Sc0.80Cr0.20B2 (P6/mmm, 298 K) | measured | unit cell a = 3.12 Å, c = 3.46 Å
Ca9.45Ag0.55(PO4)6(OH)1.45 (P63/m, apatite) | measured | unit cell a = 9.44 Å, c = 6.92 Å
KGd(SO4)2 (powder, triclinic) | measured | unit cell a = 6.86 Å, b = 5.36 Å, c = 8.91 Å
Ho7Co6Sn23 (P-3m1) | measured | unit cell a = 9.62 Å, c = 9.82 Å
UBN (orthorhombic) | measured | unit cell a = 3.59 Å, b = 11.83 Å, c = 3.33 Å
Ag2HgSnS4 (wurtzite-stannite) | measured | unit cell b = 7.03 Å
Ta5Si3 (I4/mcm, W5Si3 type (D8m)) | measured | unit cell a = 9.86 Å, c = 5.05 Å
Li1.09Mn0.423Ni0.250Co0.237O2 (R-3m, powder, R-3m layered, superstructure peaks practically absent) | measured | unit cell a = 2.86 Å, c = 14.25 Å
FeO(OH) (goethite) | measured | unit cell a = 4.61 Å, b = 9.96 Å, c = 3.02 Å
BaGd2Se4 (CaFe2O4 type) | measured | unit cell a = 12.74 Å, b = 15.2 Å, c = 4.24 Å
TbMo2Al4 (I4/mmm, YbMo2Al4 type) | measured | unit cell a = 6.76 Å, c = 5.32 Å
Ga0.62Pd3Sb0.38 (tetragonal) | measured | unit cell a = 5.5 Å, c = 8 Å
BaCo2(PO4)2 (R-3, 4.2 K) | measured | unit cell a = 4.85 Å, c = 23.1 Å
As4Se4 (monoclinic) | measured | unit cell a = 9.55 Å, b = 13.8 Å, c = 6.72 Å
PbNb2O6 (orthorhombic, tungsten bronze related) | measured | unit cell a = 17.51 Å, b = 17.81 Å
CuZn (β-brass, 48.3% Zn) | measured | unit cell a = 2.95 Å
S (α orthorhombic) | measured | unit cell a = 10.48 Å
Mn2As0.20Sb0.80 (P4/nmm, Cu2Sb type, ferrimagnetic state at exchange inversion temperature, 228 K) | measured | unit cell c = 6.49 Å
Ba(Er0.5Pa0.5)O3 ((NH4)3FeF6 type ordered perovskite) | measured | unit cell a = 8.72 Å
LaOF (R-3m, rhombohedral, hexagonal axes) | measured | unit cell a = 4.05 Å, c = 20.21 Å
Ba6MgMn4O15 (modulated composite structure with two c repeats) | measured | unit cell a = 10.04 Å
K3In(PO4)2 (monoclinic) | measured | unit cell a = 15.65 Å, b = 9.74 Å, c = 11.2 Å
Tb2S3 (α) | measured | unit cell a = 7.3 Å, b = 15.2 Å, c = 3.9 Å
MnO (AF rB1 (rhombohedrally distorted B1), B1 cell, distortion neglected) | measured | unit cell a = 4.43 Å
CaYb0.5Nb0.5O3 (monoclinic perovskite) | measured | unit cell a = 4.01 Å, b = 4 Å, c = 4.01 Å
NiAs2 (pararammelsbergite, 298 K) | measured | unit cell a = 5.75 Å, b = 5.82 Å, c = 11.43 Å
U2Ni2InH1.9 (P4/mbm, powder, Mo2FeB2 type) | measured | unit cell a = 7.55 Å, c = 3.66 Å
Fe (Im-3m, δ (bcc), 1667 K) | measured | unit cell a = 2.93 Å
BeAl2O4 (chrysoberyl) | measured | unit cell a = 9.4 Å, b = 5.48 Å, c = 4.43 Å
Y (P63/mmc, powder, α, hcp, 298 K) | measured | unit cell a = 3.65 Å, c = 5.75 Å
P3N3Cl4Br2 | measured | unit cell a = 14.27 Å, b = 6.34 Å, c = 13.02 Å
Ni11As8 (maucherite) | measured | unit cell a = 6.87 Å, c = 21.81 Å